What is the energy gap of TlMo6Se8? It has none, as it is a metal. What is the energy gap of NaK3Sn3Se8? It is 2.2 eV. The energy gap in Se (hexagonal) amounts to around 1.8 eV. The energy gap of ZrSe3 is about 1.1 eV.